Values from experiment

TiN (film, arc-deposited coating under residual compressive stress, 298 K) | experimental | microindentation hardness 24.2 GPa
InAs (F-43m, sphalerite) | experimental | microindentation hardness 3.3 GPa
Ti3SiC2 | experimental | microindentation hardness 4 GPa
Al (polycrystal, Berkovich indenter, 2 N load) | experimental | microindentation hardness 0.36 GPa
C (Fd-3m, diamond, in vacuum, average of types Ia and IIa, 1473 K) | experimental | microindentation hardness 40 GPa
Nb3B2 (load 0.5 N, 298 K) | experimental | microindentation hardness 22.5 GPa
CuTlTe2 | experimental | microindentation hardness 1 GPa
SiO2 | experimental | microindentation hardness 12 GPa
SiC (ceramic) | experimental | microindentation hardness 27 GPa
TiC (film, 50 g load, CVD coating on WC-6%Co, CH4 flow 68 cm3/min) | experimental | microindentation hardness 22.5 GPa
TiSi2 | experimental | microindentation hardness 8.9 GPa
Mo2B5 (load 1 N, 298 K) | experimental | microindentation hardness 21.3 GPa
GaP (300 K) | experimental | microindentation hardness 9.2 GPa
MnB (298 K) | experimental | microindentation hardness 20.1 GPa
HfB2 | experimental | microindentation hardness 29 GPa
TiB2 | experimental | microindentation hardness 34 GPa
Fe78.2P17Si4.8 (amorphous, metallic glass, before 400 C annealing) | experimental | microindentation hardness 6.6 GPa
ZnO | experimental | microindentation hardness 2.2 GPa
ZnS | experimental | microindentation hardness 1.78 GPa
ThB6 (load 0.2 N, 298 K) | experimental | microindentation hardness 17.1 GPa
CuGaSe2 | experimental | microindentation hardness 4.267 GPa
HfC (cubic) | experimental | microindentation hardness 29.1 GPa
AlN | experimental | microindentation hardness 12.07 GPa
BeO | experimental | microindentation hardness 15.2 GPa
SiC (β) | experimental | microindentation hardness 33.5 GPa
CoSi (load 0.2 N, 773 K) | experimental | microindentation hardness 3 GPa
CuGe2P3 | experimental | microindentation hardness 8.5 GPa
ZrO2 (cubic) | experimental | microindentation hardness 12 GPa
Si3N4 (ceramic, unreinforced matrix, 100% dense) | experimental | microindentation hardness 16 GPa
CdS (P63mc, (10-10) face, wurtzite, 300 K) | experimental | microindentation hardness 0.5 GPa
CoB (load 1 N, 298 K) | experimental | microindentation hardness 23 GPa
Fe2B (1 N load, 298 K) | experimental | microindentation hardness 17.7 GPa